Reported measurements

When VC is measured, the Vickers hardness is 2010 kgf/mm².

Researchers measured WC (1073 K) and found that its Vickers hardness is 1500 kgf/mm².

Researchers measured TiO2 (1073 K) and found that its Vickers hardness is 160 kgf/mm².

When (ZrO2)0.97(Y2O3)0.03 (ceramic, tetragonal, HV0.5, 95% dense, sintered at 1520 C, contains cracks) is measured, the Vickers hardness is 1150 kgf/mm².

Researchers measured CaCO3 (calcite) and found that its Vickers hardness is 140 kgf/mm².

When TaC (face-centred cubic) is measured, the Vickers hardness is 1600 kgf/mm².

When Cu2Pd3Se4 (P21/c, jagueite, 25 g load) is measured, the Vickers hardness is 612 kgf/mm².

When TiSi2 is measured, the Vickers hardness is 892 kgf/mm².

When Ag (polycrystal, 99.97% purity, 293 K) is measured, the Vickers hardness is 26 kgf/mm².

When CaWO4 (I41/a, ceramic, scheelite, 88.4% dense, open porosity, coprecipitated powder sintered at 1300 C) is measured, the Vickers hardness is 179 kgf/mm².

Researchers measured HfC (Fm-3m, rock-salt) and found that its Vickers hardness is 2913 kgf/mm².

When Zr0.92Tm0.08O1.96 (polycrystal, tetragonal, arc-melted, 50 g load, nominal composition) is measured, the Vickers hardness is 1800 kgf/mm².

Researchers measured CaCO3 (calcite) and found that its Vickers hardness is 96 kgf/mm².

When Al2O3 (ceramic, 99.5% pure alumina, 500 g load) is measured, the Vickers hardness is 1600 kgf/mm².

Researchers measured VC (cubic) and found that its Vickers hardness is 2800 kgf/mm².

Researchers measured CaCO3 (R-3c, calcite) and found that its Vickers hardness is 109 kgf/mm².